composition	refractive index (measured)
GaSb (long-wavelength limit, n infinity)	3.74
CaSO4 (Cmcm, at 589 nm, anhydrite, greatest principal value, 373 K)	1.6133
CeO2 (film, sol-gel dip coating, visible)	2.11
Gd2(MoO4)3 (at 633 nm, mm2 phase, in the basal plane)	1.848
MgF2 (polycrystal, at 5000 nm, hot-pressed)	1.34
Pt(NH3)2(NO2)2(OH)2 (isomer with NH3 trans to NO2, least principal value)	1.698
Al2O3 (film, average over film preparations)	1.62
NaAl(CO3)(OH)2 (at 589 nm, dawsonite, Albania natural crystal, greatest principal value)	1.589
Fe5(SO4)6(OH)2(H2O)20 (P-1, at 589 nm, copiapite, middle principal value)	1.532
Fe2SiO4 (at 589 nm, fayalite, single listed value)	1.86
GaSb (zincblende, 298 K)	3.8
RbH2AsO4 (at 300 nm, tetragonal, along c)	1.5718
Ca5(PO4)3(OH) (at 589 nm, hydroxyapatite, along c)	1.644
Al2(UO2)3(PO4)2(OH)6(H2O)10 (P21/c, at 589 nm, phuralumite, least principal value)	1.559
Be3Al2Si6O18 (at 589 nm, beryl, natural emerald, Cr-bearing, Tanzania, in the basal plane)	1.585
LiNb0.03Ta0.97O3 (at 900 nm, in the basal plane, 293 K)	2.1478
HgS (at 589 nm, cinnabar, in the basal plane)	2.913
KCl (at 546 nm, sylvite)	1.493
H6K3Al5(PO4)8(H2O)18 (at 589 nm, taranakite, along c)	1.502
Ca(NO3)2(H2O)4 (P21/c, at 589 nm, monoclinic, greatest principal value)	1.504
TiO2 (at 589 nm, anatase, in the basal plane)	2.5
SrWO4 (at 589 nm, in the basal plane)	1.8618
Al2(SO4)3(H2O)16 (at 589 nm, alunogen, varies with water content, greatest principal value)	1.485
NH4H2PO4 (at 200 nm, in air, along c)	1.587